Values from experiment

Experiments find that ZnSe (300 K) has a zone-centre TO phonon of 26 meV. Experiments find that C (Fd-3m, diamond, triply degenerate Raman mode, types IIa and IIb) has a zone-centre TO phonon of 165 meV. Experiment gives NaBr (300 K) a zone-centre TO phonon of 16.8 meV. Experiment gives InAs (film, 300 K) a zone-centre TO phonon of 26.6 meV.